When Ag0.52Pd0.48 (film, evaporated film annealed at 673 K, composition from X-ray fluorescence) is measured, the unit cell is a = 3.98 Å.
Researchers measured Ni2Ge (NiAs type) and found that its unit cell is a = 3.96 Å.
When Ag2CdSnS4 (orthorhombic) is measured, the unit cell is a = 4.11 Å.
When NiHg2 (PtHg2 type) is measured, the unit cell is a = 4.56 Å, c = 2.83 Å.
Researchers measured Fe48.5Nb31.2Ni20.2 (P63/mmc, C14 Laves) and found that its unit cell is a = 4.83 Å, c = 7.86 Å.
Researchers measured NbSi2 (hexagonal) and found that its unit cell is a = 4.79 Å, c = 6.58 Å.
Researchers measured LiGaTiO4 (spinel) and found that its unit cell is a = 8.28 Å.
Researchers measured CuEr5Pb3Se11 (orthorhombic) and found that its unit cell is a = 4.07 Å.